{"formula": "InP (film, shallow acceptor, Yb on In site, approximate, for Yb)", "source": "experimental", "defect level above the valence band [meV]": 45}
{"formula": "ZnSe (acceptor, LPE-grown, for N)", "source": "experimental", "defect level above the valence band [meV]": 85}
{"formula": "SiC (R3m, 15R, acceptor, hexagonal site, for Al)", "source": "experimental", "defect level above the valence band [meV]": 221}
{"formula": "GaAs (acceptor, 1S ground state, for Zn)", "source": "experimental", "defect level above the valence band [meV]": 30.7}
{"formula": "SiC (P63mc, 4H, acceptor, for Al)", "source": "experimental", "defect level above the valence band [meV]": 195}
{"formula": "SiC (4H, shallow acceptor, for Ga)", "source": "experimental", "defect level above the valence band [meV]": 290}
{"formula": "Ge (for B)", "source": "experimental", "defect level above the valence band [meV]": 10.47}
{"formula": "GaAs (acceptor, Ga site, optical, for Cd)", "source": "experimental", "defect level above the valence band [meV]": 34.7}
{"formula": "Ge (for Mn, 30 to 400 K)", "source": "experimental", "defect level above the valence band [meV]": 160}
{"formula": "ZnSe (film, acceptor, corrected to unstrained, extrapolated to 0 K, for Na)", "source": "experimental", "defect level above the valence band [meV]": 127.9}
{"formula": "In0.53Ga0.47As (acceptor, for Cd)", "source": "experimental", "defect level above the valence band [meV]": 19}
{"formula": "ZnSe (film, acceptor, corrected to unstrained, extrapolated to 0 K, for Li)", "source": "experimental", "defect level above the valence band [meV]": 114.2}
{"formula": "Si (cubic, acceptor, for B, 298 K)", "source": "experimental", "defect level above the valence band [meV]": 44}
{"formula": "GaP (for Si)", "source": "experimental", "defect level above the valence band [meV]": 204}
{"formula": "GaAs (acceptor on Ga site, for Zn)", "source": "experimental", "defect level above the valence band [meV]": 30.7}
{"formula": "SiC (3C, acceptor, Si site, for Al)", "source": "experimental", "defect level above the valence band [meV]": 257}
{"formula": "ZnSe (acceptor, ion-implanted, from free-to-acceptor emission, for N, 77 K)", "source": "experimental", "defect level above the valence band [meV]": 103}
{"formula": "InSb (acceptor, singly negative centre Cu-, for Cu)", "source": "experimental", "defect level above the valence band [meV]": 56}
{"formula": "GaN (acceptor on Ga site, low concentration, for Cd)", "source": "experimental", "defect level above the valence band [meV]": 550}
{"formula": "GaAs (film, hole trap, apparent activation energy with T^2 correction, Cr-diffused MOVPE, for Cr)", "source": "experimental", "defect level above the valence band [meV]": 340}
{"formula": "SiC (4H, acceptor, for Ga)", "source": "experimental", "defect level above the valence band [meV]": 290}
{"formula": "Si ((++/+), hole trap activation energy, for vacancy)", "source": "experimental", "defect level above the valence band [meV]": 110}
{"formula": "InP (acceptor, for Zn)", "source": "experimental", "defect level above the valence band [meV]": 47.3}
{"formula": "Ge (acceptor, neutral, substitutional, for Tl)", "source": "experimental", "defect level above the valence band [meV]": 13.1}